[lab-measured] Ba0.7Sr0.3TiO3 (ceramic, conventional solid-state sintering): breakdown field = 40 kV/cm
[lab-measured] Bi0.3925Na0.2925Sr0.315Ti0.9Mg0.05Zr0.05O3 (ceramic, 0.10 mm thick): breakdown field = 522 kV/cm
[lab-measured] Na0.2Bi0.2Sr0.42Nd0.12TiO3 (ceramic, perovskite, relaxor ferroelectric ceramic, Weibull characteristic value of eight samples): breakdown field = 320 kV/cm
[lab-measured] AlN (ceramic): breakdown field = 200 kV/cm
[lab-measured] PbZr0.4Ti0.6O3 (film, 4 mol% Nb-doped): breakdown field = 1350 kV/cm
[lab-measured] BaTiO3 (ceramic, coarse-grained sintered ceramic without glass additive): breakdown field = 226 kV/cm
[lab-measured] AgNbO3 (film): breakdown field = 624 kV/cm
[lab-measured] TiO2 (ceramic, at 60 Hz, typical value): breakdown field = 50 kV/cm